Laboratory data

composition	refractive index (experimental)
Nb2O5 (film, at 500 nm)	2.3
Al2SiO5 (at 589 nm, sillimanite (fibrolite), greatest principal value)	1.7
Na2TiF6 (at 589 nm, middle principal value)	1.4
Ca2Mg5Si8O22(OH)2 (at 589 nm, tremolite, natural mineral, middle principal value)	1.6